Values from experiment

Q: What magnetic order has been measured for Co4Zr?
A: ferromagnetic.